Values from experiment

Cu2ZnSiS4 (α, orthorhombic) by measurement -> unit cell b = 6.396 Å
TmNdS3 (CeTmS3 type, monoclinic, angle is gamma) by measurement -> unit cell a = 11.04 Å, b = 21.33 Å, c = 3.95 Å
YbCoO3 (orthorhombic) by measurement -> unit cell a = 5.086 Å, b = 5.419 Å, c = 7.31 Å
TiO (Fm-3m, NaCl type) by measurement -> unit cell a = 4.172 Å
RbSc(SO4)2 (P321, hexagonal) by measurement -> unit cell c = 8.289 Å
Li6.5La3Nb1.25Y0.75O12 (Ia-3d, garnet) by measurement -> unit cell a = 12.949 Å
Ce0.66Er2.34Ge1.28S7 (hexagonal) by measurement -> unit cell a = 9.739 Å, c = 5.87 Å
Na2PtH6 by measurement -> unit cell a = 7.34 Å
TmS (cubic) by measurement -> unit cell a = 5.412 Å
BaAg0.4Ga3.6 (I4/mmm, ThCr2Si2 type) by measurement -> unit cell a = 4.617 Å, c = 10.755 Å
NaTl2Co(NO2)6 (J2_1 or related) by measurement -> unit cell a = 10.27 Å
Na2Ca(SO4)2 (glauberite) by measurement -> unit cell a = 10.16 Å, b = 8.33 Å, c = 8.55 Å
Cu2SnS3 (tetragonal) by measurement -> unit cell c = 10.842 Å
Ca1.31Na4.32(OH)0.94(SO4)3 (P63/m, cesanite) by measurement -> unit cell a = 9.446 Å, c = 6.895 Å
Tl0.5Pb0.5Sr2CaCu2O7 (P4/mmm, tetragonal) by measurement -> unit cell a = 3.8 Å, c = 12.05 Å
Cs5Mo21Se23 (P63/m) by measurement -> unit cell a = 9.651 Å, c = 29.939 Å
Tl2Ba2CuO6 (tetragonal cell) by measurement -> unit cell a = 3.866 Å, c = 23.24 Å
TiO (NaCl-related) by measurement -> unit cell a = 4.183 Å
CaSO4 (anhydrite) by measurement -> unit cell a = 6.22 Å, b = 6.97 Å, c = 6.96 Å
MoGe2 (PbCl2 type) by measurement -> unit cell a = 6.343 Å, b = 3.451 Å, c = 8.582 Å
Bi3TiNbO9 (Aurivillius n=2) by measurement -> unit cell a = 5.44 Å, b = 5.394 Å
TmBa2Cu3O6.07 (tetragonal, annealed under vacuum at 450 C) by measurement -> unit cell a = 3.849 Å, c = 11.788 Å
Ba1.2Mn8O16 (hollandite) by measurement -> unit cell a = 10.052 Å, b = 2.858 Å, c = 9.763 Å
Ni (fcc) by measurement -> unit cell a = 3.524 Å
MnAl6Si4O17(OH)2 (davreuxite) by measurement -> unit cell a = 9.518 Å, b = 5.753 Å, c = 12.05 Å
LiClO4(H2O)3 (H4_18 type) by measurement -> unit cell a = 7.73 Å, c = 5.43 Å
Sm3Ga5O12 (Ia-3d, garnet, 298 K) by measurement -> unit cell a = 12.432 Å
ErMnO3 (P63cm, hexagonal) by measurement -> unit cell a = 6.112 Å, c = 11.4 Å
InAlCuO4 (R-3m, (1,1)-type) by measurement -> unit cell c = 24.34 Å
TiCr2 (P63/mmc, C14) by measurement -> unit cell a = 4.932 Å
Na2Mg(SO4)2(H2O)4 (bloedite) by measurement -> unit cell a = 11.09 Å, b = 8.2 Å, c = 5.5 Å
Li2Ta3S6 (P63/mmc, powder, LiNbS2 type) by measurement -> unit cell a = 3.333 Å, c = 12.89 Å